Task: give the experimental result for ZnS (film, direct, chemical bath film annealed in air below 500 C, optical absorption).
Answer: optical gap 3.74 eV

Task: give the experimental result for CdS (film, annealed at 400 °C).
Answer: optical gap 2.38 eV

Task: give the experimental result for GaAs0.10P0.88N0.02 (film, nominal composition, annealed, on GaP(001), reflection/transmission absorption edge).
Answer: optical gap 1.8 eV

Q: What optical gap has been measured for Sb2Se3 (film, approximate value)?
A: 1.2 eV.